Experimental results

By experiment, one obtains for Pu (Fddd, γ, for Pu-Pu) a bond length of 3 Å. By experiment, one obtains for Pa (body-centred tetragonal, for Pa-Pa, 298 K) a bond length of 3.2 Å. By experiment, one obtains for VF5 (Pnma, VF5 type, terminal F, averaged, for V-F) a bond length of 1.7 Å. Measurements on CdSe (P63mc, wurtzite, single apical bond, for Cd-Se) yield a bond length of 2.6 Å. By experiment, one obtains for Cu3(AsO4)2 (P21/c, lammerite, average over As-O bonds, for As-O) a bond length of 1.7 Å. By experiment, one obtains for Fe2TiO4 (Fd-3m, spinel, for Ti-O) a bond length of 2.1 Å. Measurements on Th3P4 (I-43d, Th3P4 type, shorter set of four bonds, for Th-P) yield a bond length of 3 Å. By experiment, one obtains for Co (hcp, for Co-Co) a bond length of 2.5 Å. By experiment, one obtains for FeCO3 (R-3c, siderite, for Fe-O) a bond length of 2.1 Å. By experiment, one obtains for Tl2O3 (Ia-3, Mn2O3 type (D5_3), average, for Tl-O) a bond length of 2.3 Å. By experiment, one obtains for Ba(N3)2 (P21/m, for N-N) a bond length of 1.1 Å. By experiment, one obtains for Ca2B6O11(H2O)5 (colemanite, phase II, hydroxyl O(5)-H(54), site D, for O-H, 253 K) a bond length of 1.1 Å. By experiment, one obtains for CoAs3 (Im-3, skutterudite, for Co-As) a bond length of 2.4 Å. By experiment, one obtains for Tm2O3 (Mn2O3 type, for Tm-O) a bond length of 2.2 Å. Measurements on NiTe2 (CdX2 type (layered), for Ni-Te) yield a bond length of 2.6 Å. By experiment, one obtains for MgSi2O4(OH)2 (mean over octahedral Si site, for Si-O, 298 K) a bond length of 1.8 Å. Measurements on ErBa2Cu3O6.99 (Pmmm, orthorhombic, Ba-O(2), for Ba-O) yield a bond length of 3 Å. Measurements on NbSe3 (P21/m, NbSe3 type, monoclinic, Nb I-Se(6), cap, for Nb-Se) yield a bond length of 2.7 Å. By experiment, one obtains for HgTe (F-43m, zincblende, for Hg-Te) a bond length of 2.8 Å. By experiment, one obtains for Gd36Fe64 (amorphous, sputtered, for Fe-Fe) a bond length of 2.5 Å. Measurements on Ca2Mg5Si8O22(OH)2 (tremolite, mean, octahedral M2 site, for Mg-O) yield a bond length of 2.1 Å. By experiment, one obtains for Na3(CrMo6O24H6)(H2O)8 (P-1, shortest bond at Mo(3) site, for Mo-O) a bond length of 1.7 Å. Measurements on Fe3W3C (Fe3W3C type, cF112, for W-W) yield a bond length of 2.9 Å. Measurements on Zn2SiO4 (willemite, mean of SiO4 tetrahedron, for Si-O) yield a bond length of 1.6 Å. Measurements on Sr2Fe0.97V0.03MoO6 (I4/m, powder, double perovskite, Fe-O(2), 4 bonds per octahedron, for Fe-O, 300 K) yield a bond length of 2 Å. By experiment, one obtains for ThGeO4 (I41/amd, powder, zircon, for Ge-O, 300 K) a bond length of 1.7 Å. By experiment, one obtains for Cs2Pt(CN)4F0.19 (Immm, for Pt-Pt, 298 K) a bond length of 2.9 Å. By experiment, one obtains for H2O (ice VI, average hydrogen-bond length, for O-O, 110 K) a bond length of 2.8 Å. By experiment, one obtains for K5Te3 (I4/m, for K-K) a bond length of 3.2 Å. By experiment, one obtains for MnS (F-43m, zincblende, for Mn-S) a bond length of 2.4 Å. By experiment, one obtains for PrBa2Cu3O7 (orthorhombic, Cu(2)-O(2) bond, for Cu-O) a bond length of 2 Å. Measurements on K2As2F10O(H2O) (for As-F) yield a bond length of 1.7 Å.